Ca6Fe2(SO4)3(OH)12(H2O)26 (Fe-ettringite, 298 K) by measurement -> standard entropy 1940 J/(mol K)
KAlSi3O8 (microcline, 298 K) by measurement -> standard entropy 214 J/(mol K)